Experimental results

By experiment, one obtains for Pb6Sb14S27 (zinkenite) a density of 5.4 g/cm³. By experiment, one obtains for InSbSe3 (α, orthorhombic, calculated from lattice parameters) a density of 6.1 g/cm³. By experiment, one obtains for ZnO (Fm-3m, rock salt) a density of 6.9 g/cm³. By experiment, one obtains for Al2(SO4)2(OH)2(H2O)9 (lapparentite, natural, minor Na and Mg) a density of 1.9 g/cm³. Measurements on Hf (at STP) yield a density of 13 g/cm³. By experiment, one obtains for Al2O3 (corundum, yellow gem sapphire, specific gravity) a density of 4 g/cm³. By experiment, one obtains for BaF2 (298 K) a density of 4.9 g/cm³. Measurements on MnS (Fm-3m, alabandite, at STP) yield a density of 4.1 g/cm³. Measurements on SiO2 (amorphous, film, CVD from SiCl2H2 and N2O at 900 C, contains Cl) yield a density of 2.2 g/cm³. By experiment, one obtains for ZrSiO4 (ceramic, zircon, true specific gravity, refractory brick) a density of 4.6 g/cm³. By experiment, one obtains for AlO(OH) (Cmcm, boehmite, X-ray density, 299 K) a density of 3.1 g/cm³. By experiment, one obtains for Pu (alpha, simple monoclinic, calculated from unit cell, 294 K) a density of 20 g/cm³. Measurements on Na2Ca2Al6Si9O30(H2O)8 (mesolite) yield a density of 2.3 g/cm³. By experiment, one obtains for Lu2O3 (ceramic, cubic, Eu-doped) a density of 9.4 g/cm³. Measurements on Ta2N (hexagonal L'3) yield a density of 16 g/cm³. By experiment, one obtains for (NH4)2SnCl6 (cubic, 298 K) a density of 2.4 g/cm³.